Another example is CsGeB₃O₇, with a band gap of approximately 5.76 eV.

The band gap of Pb₄(BO₃)₂SO₄ is about 3.65 eV.